Measured properties

[lab-measured] SbI3 (at 589 nm, middle principal value): refractive index = 2.78
[lab-measured] Sb2O3 (at 589 nm, cubic, 298 K): refractive index = 2.087
[lab-measured] Se (amorphous, at 257.3 nm, glassy): refractive index = 1.73
[lab-measured] AlN (at 589 nm, hexagonal, along c): refractive index = 2.2
[lab-measured] MgAlBO4 (Pnma, at 589 nm, sinhalite, middle principal value): refractive index = 1.7
[lab-measured] Ca2Al(PO4)2(OH) (P21/m, at 589 nm, bearthite, least principal value): refractive index = 1.662
[lab-measured] Fe3O4 (at 589 nm, cubic): refractive index = 2.42
[lab-measured] RbTiOPO4 (at 610.4 nm, middle principal value, 298 K): refractive index = 1.8053
[lab-measured] As2S3 (amorphous, at 4300 nm): refractive index = 2.35
[lab-measured] NaCl (Fm-3m, at 185.2 nm, rock salt, 291 K): refractive index = 1.8933
[lab-measured] Al (at 632.8 nm): refractive index = 1.21
[lab-measured] CsDy(SO4)2(H2O)4 (P21/c, at 665 nm, greatest principal value): refractive index = 1.554
[lab-measured] La3BO6 (at 589 nm, least principal value): refractive index = 1.907
[lab-measured] Pb5(AsO3)3Cl (at 687 nm, finnemanite, in the basal plane): refractive index = 2.2651
[lab-measured] RbAlSiO4 (at 589 nm, isometric): refractive index = 1.531
[lab-measured] RbAl(SO4)2(H2O)12 (at 486.1 nm, alum): refractive index = 1.4619
[lab-measured] RbSiAlO4 (at 589 nm, along c): refractive index = 1.526
[lab-measured] Na0.63Ca0.37Al1.37Si2.63O8 (at 589 nm, andesine, least principal value): refractive index = 1.545
[lab-measured] K2Fe(SO4)2(H2O)6 (at 434 nm, greatest principal value): refractive index = 1.5071
[lab-measured] CoGa2O4 (at 300 nm, spinel): refractive index = 2.212
[lab-measured] ZnO (powder, pigment, average index): refractive index = 2.01
[lab-measured] Si (film, infrared, within transparent range 1.1-10 um): refractive index = 3.5
[lab-measured] (NH4)4Ce(SO4)4 (at 589 nm, middle principal value): refractive index = 1.581
[lab-measured] NaCr(SiO3)2 (at 589 nm, ureyite (pyroxene), middle principal value): refractive index = 1.756
[lab-measured] HgS (at 671 nm, cinnabar, natural, along c): refractive index = 3.146
[lab-measured] Al2O3 (at 800 nm): refractive index = 1.76
[lab-measured] Fe7Si8O22(OH)2 (C2/m, at 589 nm, grunerite, greatest principal value): refractive index = 1.728
[lab-measured] PbSbO2Cl (at 671 nm, least principal value): refractive index = 2.3
[lab-measured] AgBr (at 589 nm, bromyrite, cubic, natural mineral): refractive index = 2.25
[lab-measured] Al2Si4O10(OH)2 (at 589 nm, pyrophyllite, least principal value): refractive index = 1.545
[lab-measured] SrSiO3 (at 589 nm, hexagonal Sr3Si3O9, along c): refractive index = 1.637
[lab-measured] MnCO3 (at 589 nm, rhodochrosite, along c): refractive index = 1.597